Values from experiment

[experimental] NaCrS2 (R-3m, α-NaFeO2 type, hexagonal axes): unit cell = c = 19.49 Å
[experimental] Ag2Te (cubic (I), 1098 K): unit cell = a = 5.29 Å